Reported measurements

formula, source, hyperfine field [kOe]
"Co (at impurity nucleus in host metal, for Ni, 77 K)", experimental, 189
"Sn0.5Eu0.5Mo6S8 (Eu2+ site, extrapolated to magnetic saturation from 15 and 60 kG applied fields, negative sign, for Eu, 4.2 K)", experimental, 285
"Th2Fe17 (9d site average, for Fe, 85 K)", experimental, 261
"Y3Fe5O12 (Fe3+, octahedral site, for Fe, 300 K)", experimental, 485
"MnFeF5(H2O)2 (Fe3+ site, for Fe, 4.2 K)", experimental, 534
"MnB (for B, 300 K)", experimental, 23.7
"Fe3O4 (magnetite, low-temperature (below Verwey transition), octahedral Fe3+(II) site, for Fe, 78 K)", experimental, 511
"Eu1.5Y0.5PdSi3 (powder, R2 site, for Eu, 2 K)", experimental, 272